Values from experiment

When NaBr (Fm-3m, NaCl structure, adiabatic, 298 K) is measured, the elastic constant C11 is 40.12 GPa. Researchers measured Y (hexagonal, 293 K) and found that its elastic constant C11 is 77.9 GPa. When ZnO (hexagonal, 298 K) is measured, the elastic constant C11 is 209 GPa. Researchers measured ZnS (P63mc, α (B4), 298 K) and found that its elastic constant C11 is 123.4 GPa. When Mg (hexagonal, adiabatic, 298 K) is measured, the elastic constant C11 is 59.43 GPa. Researchers measured NaCl (halite, 290 K) and found that its elastic constant C11 is 48.64 GPa. Researchers measured NH4Cl (solid, 250 K) and found that its elastic constant C11 is 36.89 GPa. Researchers measured Hg (R-3m, α-Hg, 83 K) and found that its elastic constant C11 is 36 GPa. When Ag (fcc, 298 K) is measured, the elastic constant C11 is 124 GPa. When CuI (F-43m, sphalerite) is measured, the elastic constant C11 is 45.1 GPa. Researchers measured Fe2SiO4 (fayalite, average of four dynamical data sets, 298 K) and found that its elastic constant C11 is 266 GPa. Researchers measured (ZrO2)0.8891(Y2O3)0.1109 (cubic, 673 K) and found that its elastic constant C11 is 382 GPa. When KH2AsO4 is measured, the elastic constant C11 is 64.8 GPa. Researchers measured Cu (298 K) and found that its elastic constant C11 is 170 GPa. When MgO(Al2O3)2.61 (Fd-3m, spinel) is measured, the elastic constant C11 is 299 GPa. Researchers measured Ni (adiabatic, 0 K) and found that its elastic constant C11 is 261.2 GPa.